Experimental results

## MgSiO3 (perovskite, 298 to 381 K)
Experimental results
volume thermal expansion coefficient: 22 10⁻⁶/K